composition, source, electron mobility [cm²/(V s)]
"GaN (5e+18 carriers per cm³, hexagonal, free-standing HVPE substrate, Hall)", lab-measured, 170
"Si (drift, 77 K)", lab-measured, 20000